Values from experiment

formula, source, Young's modulus [GPa]
"C (Fd-3m, diamond)", experimental, 1150
Fe3O4 (magnetite), experimental, 219
"K2Ti6O13 (whiskers, tensile modulus along whisker axis)", experimental, 280
"Al2O3 (ceramic, sintered alumina)", experimental, 375
"SiC (ceramic, ceramic of density 3.1 g/cm3)", experimental, 400
"SiO2 (amorphous, synthetic fused silica)", experimental, 71.98
Be (commercial metal), experimental, 290
Cd (93 K), experimental, 68.6
"Fe (whisker, 298 K)", experimental, 196
"Ti (from single-crystal compliance constants, in the basal plane)", experimental, 100
"La (polycrystal, 298 K)", experimental, 38.6
Fe83B17 (amorphous), experimental, 171